Values from experiment

Measurements on Sc (hcp) yield a bulk modulus of 53 GPa. Measurements on La1.85Sr0.15CuO4 (adiabatic) yield a bulk modulus of 130 GPa. By experiment, one obtains for YbO (298 K) a bulk modulus of 130 GPa. Measurements on NaCl (halite, from single-crystal elastic constants) yield a bulk modulus of 25.7 GPa.